formula, source, unit cell
"ZnGeP2 (I-42d, chalcopyrite)", experimental, "a = 5.47 Å, c = 10.71 Å"
FeOCl (FeOCl type), experimental, c = 7.92 Å
MoCl3.08 (β-MoCl3), experimental, "a = 6.12 Å, b = 9.81 Å, c = 11.91 Å"
TlBr (cubic), experimental, a = 3.98 Å
"Mo2C (P63/mmc, hexagonal close-packed L'3)", experimental, c = 4.73 Å
"K2GeF6 (P63mc, hexagonal, Rb2MnF6 type)", experimental, "a = 5.71 Å, c = 9.27 Å"
"(NH4)2Mn2(CrO4)3 (P213, langbeinite type)", experimental, a = 10.55 Å
"MnCl2(H2O)2 (monoclinic, CoCl2·2H2O type, 298 K)", experimental, c = 3.69 Å
"ZnSeO3 (orthorhombic, form synthesised under high pressure)", experimental, "a = 5.92 Å, b = 7.67 Å, c = 5.04 Å"
"Mg6Pd (F-43m, ρ-phase)", experimental, a = 20.1 Å
"Al1.7Fe0.3O3 (R-3c, D5_1)", experimental, "a = 4.79 Å, c = 13.09 Å"
"LiMnInF6 (hexagonal, LiFeInF6 type)", experimental, "a = 8.86 Å, c = 4.79 Å"
"CuI (P63mc, wurtzite (B4), 675 to 713 K)", experimental, a = 4.31 Å
"LiMn1.5Co0.5O4 (Fd-3m, powder, spinel, nominal composition)", experimental, a = 8.14 Å
GdCrS3 (monoclinic), experimental, "a = 5.86 Å, b = 10.69 Å, c = 21.41 Å"
Cu(NO3)2(H2O)2.5, experimental, "a = 16.45 Å, b = 4.94 Å, c = 15.96 Å"
BaSO4 (barite), experimental, "a = 8.87 Å, b = 5.45 Å, c = 7.15 Å"
"OsAsSe (arsenopyrite type, 298 K)", experimental, c = 6.19 Å
"SrMo6S8 (R-3, rhombohedral, hexagonal axes)", experimental, "a = 9.23 Å, c = 11.47 Å"
"Na3Ca(Al3Si3O12)(SO4) (P-43n, haüyne)", experimental, a = 9.12 Å
Na2CaMg(PO4)2 (brianite), experimental, a = 13.38 Å
"ThS (Fm-3m, B1)", experimental, a = 5.69 Å
Ca9.715B6C1.43N10.57 (cubic), experimental, a = 7.37 Å
"KAl3Si3O11 (powder, dehydroxylated muscovite, natural muscovite heated to 650 °C)", experimental, a = 5.2 Å